Reported measurements

CaMgSi2O6 (diopside) by measurement -> elastic constant C22 180 GPa
Fe2SiO4 (700 K) by measurement -> elastic constant C22 159 GPa
CuGeO3 (300 K) by measurement -> elastic constant C22 37.6 GPa
BaTiO3 (perovskite, ferroelectric, constant electric field, 298 K) by measurement -> elastic constant C22 211 GPa
MgSiO3 (perovskite, 295 K) by measurement -> elastic constant C22 510 GPa
Mg1.826Fe0.162SiO4 (olivine, 298 K) by measurement -> elastic constant C22 196 GPa
LiNbO3 (trigonal 3m, 298 K) by measurement -> elastic constant C22 203 GPa
MgSiO3 (perovskite, 295 K) by measurement -> elastic constant C22 525 GPa